Values from experiment

- CaCl2 (293 K): heat capacity (measured) 69.6 J/(mol K)
- As (α, 298 K): heat capacity (measured) 24.64 J/(mol K)